According to lab measurements, Cu8.9Ag2Fe1.1Sb4S12.8 (tetrahedrite, three-coordinated Fe3+, for Fe, 298 K) has a quadrupole splitting of 0.33 mm/s.
In the laboratory, Fe3O4 (Fd-3m, polycrystal, spinel, doublet component of doublet plus singlet fit, above magnetic ordering temperature, for Fe, 900 K) shows a quadrupole splitting of 0.29 mm/s.
In the laboratory, FeNiF5(H2O)7 (for Fe, 293 K) shows a quadrupole splitting of 0.52 mm/s.
According to lab measurements, SnS (for Sn, 295 K) has a quadrupole splitting of 0.8 mm/s.
In the laboratory, Tl2Ca2Ba2(Cu0.98Fe0.02)3O10 (powder, 2223, tetragonal, doublet 1, 52% area, for Fe, 298 K) shows a quadrupole splitting of 1.12 mm/s.
In the laboratory, Gd2Fe14B (16k1 site, for Fe, 298 K) shows a quadrupole splitting of 0.13 mm/s.
According to lab measurements, KMn0.99Fe0.01F4 (above 10 K, printed sign negative, for Fe) has a quadrupole splitting of 1.84 mm/s.
According to lab measurements, BaTi2Fe4O11 (R-block hexagonal ferrite, Fe at 2b site, for Fe) has a quadrupole splitting of 0.86 mm/s.
In the laboratory, FeSb2S4 (berthierite, for Fe, 300 K) shows a quadrupole splitting of 2.67 mm/s.
In the laboratory, EuBa2Fe0.03Cu2.97O7 (powder, doublet A, gamma ray parallel to aligned c axis, for Fe, 77 K) shows a quadrupole splitting of 2 mm/s.
In the laboratory, ZnFe2O4 (Fd-3m, normal spinel, octahedral B-site Fe3+, paramagnetic state, for Fe, 298 K) shows a quadrupole splitting of 0.333 mm/s.
According to lab measurements, La2Fe14B (8j2 site, for Fe, 298 K) has a quadrupole splitting of 0.29 mm/s.
In the laboratory, ZnFeF5(H2O)7 (Fe3+ in FeF5(OH2) octahedra, for Fe, 80 K) shows a quadrupole splitting of 0.52 mm/s.
According to lab measurements, Gd2(SO4)3(H2O)8 (nuclear ground state splitting, 86.5 keV line, for Gd, 4.2 K) has a quadrupole splitting of 1.88 mm/s.
According to lab measurements, Ca0.5La0.5FeO2.701 (powder, perovskite, octahedral Fe2+, S=0, for Fe) has a quadrupole splitting of 0.685 mm/s.
According to lab measurements, LiFeSnO4 (Pnma, powder, high-temperature ramsdellite form, for Fe, 295 K) has a quadrupole splitting of 0.433 mm/s.